Laboratory data

Q: What density has been measured for TiB2 (P6/mmm, AlB2 type (C32))?
A: 4.5 g/cm³.

Task: give the experimental result for HgO (Pnma, montroydite, 298 K).
Answer: density 11 g/cm³

Q: What density has been measured for HgSe (F-43m, sphalerite)?
A: 8.2 g/cm³.

Q: What density has been measured for Co (α (hcp), 293 K)?
A: 8.9 g/cm³.

Task: give the experimental result for As2Se3 (amorphous).
Answer: density 4.5 g/cm³

Task: give the experimental result for AlN (ceramic, hot pressed).
Answer: density 3.2 g/cm³

Task: give the experimental result for Ni3S2 (heazlewoodite).
Answer: density 5.8 g/cm³

Q: What density has been measured for ZnGa2S4 (I-4, defect chalcopyrite, structure assignment uncertain)?
A: 3.8 g/cm³.